Reported measurements

Experiment gives Al a volume thermal expansion coefficient of 70 10⁻⁶/K. Experiments find that Ho5Co6Sn18 (I41/acd, polycrystal, Tb5Rh6Sn18 type, 298 to 753 K) has a volume thermal expansion coefficient of 34 10⁻⁶/K. Experiment gives Al0.2Zr0.9Mg0.9W3O12 (powder, orthorhombic, after release of crystal water, 403 to 923 K) a volume thermal expansion coefficient of -0.175 10⁻⁶/K. Experiment gives MgAl2O4 (spinel) a volume thermal expansion coefficient of 21 10⁻⁶/K.